Laboratory data

Ba0.98Cu0.02TiO3 (ceramic, nominal composition, 77% dense) by measurement -> ferroelectric Curie temperature 120 °C
Sr2Bi4Ti5O18 by measurement -> ferroelectric Curie temperature 261 °C
BaBi4Ti4O15 (ceramic, bismuth layer structure, about 95% dense, at 100 kHz) by measurement -> ferroelectric Curie temperature 391 °C
BaBi2Nb2O9 by measurement -> ferroelectric Curie temperature 200 °C
KNbO3 (perovskite) by measurement -> ferroelectric Curie temperature 415 °C
NaSr5TiNb9O30 (tungsten-bronze type, ferroelectricity marked uncertain) by measurement -> ferroelectric Curie temperature 157 °C
BaTiO3 (approximate; impure crystals containing some Sr) by measurement -> ferroelectric Curie temperature 110 °C
Pb0.92Bi0.07La0.01(Fe0.405Nb0.325Zr0.27)O3 (ceramic, perovskite) by measurement -> ferroelectric Curie temperature 150 °C
BaTiO3 (perovskite, cubic to tetragonal transition on cooling) by measurement -> ferroelectric Curie temperature 120 °C
NH4In(SO4)2(H2O)12 (alum) by measurement -> ferroelectric Curie temperature -146 °C
Sb5O7I (6MA2 (epsilon)) by measurement -> ferroelectric Curie temperature 175 °C
Ba0.95Ce0.05Ti0.9875O3 (ceramic, at 1 kHz, conventionally sintered) by measurement -> ferroelectric Curie temperature 21 °C
Na0.44K0.04Bi0.48Ba0.04TiO3 (ceramic) by measurement -> ferroelectric Curie temperature 262 °C
BaTiO3 (cubic to tetragonal P4mm) by measurement -> ferroelectric Curie temperature 120 °C
Sr0.5Ba0.5Nb2O6 (film) by measurement -> ferroelectric Curie temperature 128 °C
(NH4)2SO4 by measurement -> ferroelectric Curie temperature -49.5 °C